Measured properties

compound & method & unit cell \\
\hline
LaBi (Fm-3m, NaCl type) & experiment & a = 6.578 Å \\
SnBi4Te7 (trigonal) & experiment & c = 23.99 Å \\
(NH4)2CuCl3 & experiment & a = 14.71 Å, b = 22.07 Å, c = 4.08 Å \\
Co2Ge3Te3 (cubic) & experiment & a = 8.727 Å \\
Cd(OH)1.7Cl0.3 (P-3m1, C6 type) & experiment & a = 3.53 Å, c = 5.03 Å \\
CuMnSb (F-43m, MgAgAs type) & experiment & a = 6.066 Å \\
Ca0.5Sr0.5AlSiN3 (orthorhombic) & experiment & c = 5.108 Å \\
SrS (298 K) & experiment & a = 6.02 Å \\
NdNiO3 (orthorhombic, Pbnm setting) & experiment & a = 5.389 Å, b = 5.384 Å, c = 7.613 Å \\
Ag2CdSnS4 (low-temperature orthorhombic, Cmc2_1, one of two possible indexings) & experiment & a = 12.158 Å, b = 7.048 Å, c = 6.659 Å \\
In2O3 (bixbyite) & experiment & a = 10.117 Å \\
Cs2PdF6 (Fm-3m, cubic) & experiment & a = 9.01 Å \\
AgFeO2 (R-3m, CsCl2I type) & experiment & a = 3.018 Å, c = 18.6 Å \\
K6MgO4 (P63mc, hexagonal) & experiment & a = 8.47 Å, c = 6.58 Å \\
NH4HSO4 (triclinic) & experiment & a = 14.24 Å, b = 4.56 Å \\
KAuF4 (I4/mcm, powder, KBrF4 type) & experiment & a = 5.99 Å, c = 11.38 Å \\